Reported measurements

When Cu0.897Mn0.103 (annealed, fit between T0 and 2T0, enhanced by superparamagnetic clustering, for Mn) is measured, the effective paramagnetic moment is 11 μB. When CrF2 (for Cr) is measured, the effective paramagnetic moment is 5.1 μB. When NdCd (Pm-3m, CsCl type, sample with excess rare earth, for Nd) is measured, the effective paramagnetic moment is 3.3 μB. When GdCo2Si2 (I4/mmm, for Gd) is measured, the effective paramagnetic moment is 8.3 μB. When Tb2O3 (body-centered cubic, for Tb) is measured, the effective paramagnetic moment is 9.67 μB. When Tb (P63/mmc, α, close-packed hexagonal, Curie-Weiss fit above 240 K, for Tb) is measured, the effective paramagnetic moment is 9.77 μB. When HoPt2Si2 (for Ho) is measured, the effective paramagnetic moment is 10.56 μB. Researchers measured VI2 (red, for V, 295 K) and found that its effective paramagnetic moment is 3.32 μB. Researchers measured EuSe (Fm-3m, rock salt, for Eu) and found that its effective paramagnetic moment is 8.2 μB. Researchers measured FeCO3 (R-3c, calcite, for Fe) and found that its effective paramagnetic moment is 5.3 μB. When KMn0.98Ni0.02F3 (average over Mn and Ni) is measured, the effective paramagnetic moment is 5.97 μB. Researchers measured CrSi (for Cr) and found that its effective paramagnetic moment is 3.01 μB.